Experimental results

MgSiO3 by measurement -> density 3.16 g/cm³
Y2O3 (Ia-3, bixbyite) by measurement -> density 5.06 g/cm³